Laboratory data

- NiSO4 (VIII, to NiSO4 IX, read from phase diagram, 1013 K): transition pressure (measured) 112 kbar
- CsCoF3 (9R, to 6H, 973 K): transition pressure (measured) 20 kbar
- ZnO (P63mc, zincite, to rocksalt, 673 K): transition pressure (measured) 105 kbar
- CuBr (F-43m, zincblende (CuBr III), to tetragonal CuBr V, approximate): transition pressure (measured) 50 kbar
- SiO2 (Cc, tridymite, monoclinic MC, to orthorhombic phase, approximate): transition pressure (measured) 5 kbar
- BaRuO3 (4H, to 6H, 1273 K): transition pressure (measured) 30 kbar
- Bi (high-pressure Bi transition, calibration fixed point, not the first transition): transition pressure (measured) 77 kbar
- AlSb (to orthorhombic AlSb II, onset on loading, 301 K): transition pressure (measured) 77 kbar
- KBr (Fm-3m, B1, to B2 structure): transition pressure (measured) 17.2 kbar
- Nd (dhcp, to fcc, 298 K): transition pressure (measured) 50 kbar
- MnTiO3 (R-3, ilmenite, to corundum (disordered ilmenite), 1273 K): transition pressure (measured) 66 kbar
- InAs (F-43m, zincblende, to rocksalt structure, 298 K): transition pressure (measured) 70 kbar
- Te (insulator to metallic state): transition pressure (measured) 40 kbar
- NaNO3 (R-3c, calcite, to ferroelectric phase with rotated NO3 groups, second order, 298 K): transition pressure (measured) 40 kbar
- NiSO4 (VII, to NiSO4 VIII, read from phase diagram, 613 K): transition pressure (measured) 117 kbar
- NiSO4 (VII, to NiSO4 VIII, read from phase diagram, 933 K): transition pressure (measured) 108 kbar